Values from experiment

composition & method & diffusion prefactor D0 [cm²/s] \\
\hline
Fe (Im-3m, bcc, paired with paramagnetic Q 246.2 kJ/mol, for W) & experiment & 2 \\
Fe (γ, for Fe) & experiment & 0.22 \\